As measured, Zr2(Fe0.75Ni0.25) (polycrystal, body-centred tetragonal Zr2Fe type, phase in diffusion layer heated at 1020 C, approximate composition) is found to have a Vickers hardness of 400 kgf/mm².